- Na2S2O6(H2O)2 (Pnma, at 589 nm, greatest principal value): refractive index (experimental) 1.5185
- K3NaFeCl6 (at 589 nm, rinneite, in the basal plane): refractive index (experimental) 1.5886
- CaF2 (Fm-3m, at 589.25 nm, fluorite, synthetic crystal): refractive index (experimental) 1.4338
- Ce2Ti3O8.4 (perovskite type, average index): refractive index (experimental) 2.1
- Te (at 633 nm, in the basal plane): refractive index (experimental) 6.05
- K2Mg(SO4)2(H2O)6 (at 589 nm, picromerite, middle principal value): refractive index (experimental) 1.4629
- CaMgB6O11(H2O)6 (at 589 nm, hydroboracite, least principal value): refractive index (experimental) 1.517
- Ni(OH)2 (at 589 nm, along c): refractive index (experimental) 1.759
- ZrSiO4 (I41/amd, at 589 nm, zircon, along c): refractive index (experimental) 1.96
- Cr (at 193 nm): refractive index (experimental) 0.84
- AlSb (F-43m, at 750 nm, zinc blende, close to the bandgap wavelength): refractive index (experimental) 3.7
- Be3Al2Si6O18 (at 589 nm, beryl, synthetic emerald with 2% Cr2O3, in the basal plane): refractive index (experimental) 1.578
- CsI (at 50000 nm, 293 K): refractive index (experimental) 1.6366
- Na2Si2O5 (at 589 nm, α, high-temperature orthorhombic, middle principal value): refractive index (experimental) 1.514
- CdS (at 575 nm, hexagonal, along c): refractive index (experimental) 2.545
- K2Si4O9 (at 589 nm, greatest principal value): refractive index (experimental) 1.482